Measurements on Ca2(BN2)Cl (orthorhombic) yield a unit cell of b = 3.891 Å.